The accepted value for the band gap of tellurium (Te) is about 0.33 eV. Consider CdSe0.4Te0.6, which has a band gap of approximately 1.4 eV.